formula, source, defect level above the valence band [eV]
"Ge (substitutional, single acceptor 0/-, p-type Ge, apparent activation energy, for Ni)", experimental, 0.223
"Ge (monovacancy, (0/-) charge transition, for Ge vacancy)", experimental, 0.2